Reported measurements

EuZn5 was studied experimentally, and its Néel temperature equals 10.6 K. CaMnO3 (perovskite, approximate value) was studied experimentally, and its Néel temperature equals 120 K. As measured, LuFeO3 (Fe sublattice ordering) is found to have a Néel temperature of 627 K. EuRh2Si2 (I4/mmm, ThCr2Si2 type) was studied experimentally, and its Néel temperature equals 23.4 K. As measured, CoCl2 (hexagonal layer, weighted mean of several measurement methods) is found to have a Néel temperature of 25 K. CuCl2(H2O)2 (field parallel to b axis) was studied experimentally, and its Néel temperature equals 4.337 K. As measured, YbAlO3 (Pnma, orthorhombic) is found to have a Néel temperature of 0.8 K. As measured, NiO (bulk) is found to have a Néel temperature of 520 K.